Experimental results

composition	elastic constant C55 (experimental) [GPa]
NaNO2 (orthorhombic)	9.9
NaAlSi3O8 (low albite, triclinic; x2 parallel to b, x1 perpendicular to b and c)	26.8
KB5O8(H2O)4 (orthorhombic, 298 K)	4.6
P (black phosphorus, axis 1 armchair, 3 layer normal)	11.5
Fe2SiO4 (fayalite (olivine), 298 K)	46.5
BaSO4 (barytes)	28.7
CaSO4 (orthorhombic, 298 K)	26.53
BaSO4 (barite, 298 K)	28
KB5O8(H2O)4 (orthorhombic, 293 K)	4.63
FeSO4(H2O)7 (monoclinic, monoclinic, unique axis along z)	9.6
Mg2GeO4 (olivine, 298 K)	66.1
U (α, 293 K)	73
U (alpha, 293 K)	73.79
SrSO4 (celestite, 298 K)	27.9
Mg1.8Fe0.2SiO4 (olivine, isothermal, 298 K)	77.6
ZnSO4(H2O)7 (orthorhombic, 298 K)	15.3